Reported measurements

Ag2Cr2O7 (P-1) by measurement -> density 4.77 g/cm³
Al (99.7% purity, 4.2 K) by measurement -> density 2.7 g/cm³
Al6Si2O13 (ceramic, mullite, commercial solid-state-reacted, coarse-grained) by measurement -> density 3.16 g/cm³
Pr (Im-3m, bcc) by measurement -> density 6.64 g/cm³
KMgY(PO4)2 (I41/amd, powder, xenotime-type) by measurement -> density 3.983 g/cm³
W0.951Re0.049 (293 K) by measurement -> density 19.2 g/cm³
Hg5CrO6 (C2/c, wattersite) by measurement -> density 8.91 g/cm³
Mg(ClO4)2(H2O)6 (orthorhombic) by measurement -> density 1.97 g/cm³
BaPb0.5NbTe2O9 (orthorhombic) by measurement -> density 5.482 g/cm³
B (rhombohedral, high-temperature form (> 1300 °C)) by measurement -> density 2.356 g/cm³
Cu (fcc) by measurement -> density 8.9 g/cm³
Cs2NaLuBr6 (Ce-doped) by measurement -> density 4.3 g/cm³
S (monoclinic, 293 K) by measurement -> density 1.92 g/cm³
Cu2Se (α, cubic) by measurement -> density 6.8 g/cm³
BeAl2O4 (chrysoberyl) by measurement -> density 3.8 g/cm³
Zr2Si (I4/mcm, Al2Cu type) by measurement -> density 6.04 g/cm³
Zr55Cu30Al10Ni5 (amorphous, structurally relaxed mold-cast rod) by measurement -> density 6.83 g/cm³
Cs2CrO4 by measurement -> density 4.237 g/cm³
Pt (291 K) by measurement -> density 21.48 g/cm³
Tl2SiS3 (triclinic, calculated from lattice parameters) by measurement -> density 5.62 g/cm³
PrB4 by measurement -> density 5.74 g/cm³
PuSi2 (I41/amd, α, tetragonal, C_c (ThSi2 type), calculated from lattice constants) by measurement -> density 9.08 g/cm³
Sc (hexagonal close packed, 298 K) by measurement -> density 2.989 g/cm³
Ti0.8619Cr0.1381 (β (bcc)) by measurement -> density 4.834 g/cm³
Si3N4 (amorphous, film, CVD, 350 nm thick) by measurement -> density 3.1 g/cm³
CaB2O4 (Pbcn, orthorhombic) by measurement -> density 2.7 g/cm³
C (hexagonal, 293 K) by measurement -> density 2.27 g/cm³
BaNb2O6 (orthorhombic, 298 K) by measurement -> density 5.44 g/cm³
SiO2 (α-tridymite (hexagonal, high-temperature), at the transition temperature) by measurement -> density 2.228 g/cm³
Mg2Si2O6 (enstatite) by measurement -> density 3.215 g/cm³
CeO2 (Fm-3m, fluorite) by measurement -> density 7.22 g/cm³
Mn3Al2(SiO4)3 (Ia-3d, spessartine (garnet)) by measurement -> density 4.18 g/cm³